formula	unit cell (lab-measured)
Ta (Im-3m, bcc, 2495 K)	a = 3.358 Å